Experimental results

Researchers measured Ni3Sb (cubic) and found that its unit cell is a = 6.066 Å.
Researchers measured AgGaGe5Se12 (orthorhombic γ-phase) and found that its unit cell is b = 23.64 Å.
When Cu3(VO4)2 (mcbirneyite, triclinic) is measured, the unit cell is a = 5.342 Å, b = 6.51 Å, c = 5.18 Å.
Researchers measured Sr2La8(SiO4)6O2 (P63/m, apatite) and found that its unit cell is a = 9.69 Å, c = 7.22 Å.
When Bi0.5Nd0.5FeO3 (polycrystal, orthorhombic orthoferrite, 298 K) is measured, the unit cell is a = 5.42 Å, b = 5.58 Å, c = 7.8 Å.
Researchers measured NaTb9(SiO4)6O2 (P63/m, powder, apatite) and found that its unit cell is a = 9.39 Å, c = 6.84 Å.
Researchers measured Na0.44Bi0.44Ba0.12TiO3 (P4mm, ceramic, tetragonal perovskite) and found that its unit cell is a = 3.888 Å, c = 3.958 Å.
When Al0.2Si1.8N1.8O1.2 (O-SiAlON, orthorhombic) is measured, the unit cell is a = 5.5 Å.